HoMo₆S₈ has a band gap of 0 eV. It is a metal.

The band gap of Cu₃HoS₃ is 1.65 eV.

E_g(Ho₂S₃) = 2.58 eV.

What is the band gap of Hg₂Ta₂O₇? It is 1.8 eV.